| Crystal | $E_g$ (eV) |
|---|---|
| V3Sb | 0 |
| NaSb3F10 | 5.0 |